Measured properties

Researchers measured La3Ga5.5Ta0.5O14 (langatite) and found that its piezoelectric coefficient d11 is 7.4 pC/N.
When BaMgF4 (isothermal, 293 K) is measured, the piezoelectric coefficient d11 is 8.1 pC/N.
Researchers measured La3Ga5.5Nb0.5O14 (Ca3Ga2Ge4O14 type) and found that its piezoelectric coefficient d11 is 7.4 pC/N.
Researchers measured SiO2 (quartz, approximate) and found that its piezoelectric coefficient d11 is 2.3 pC/N.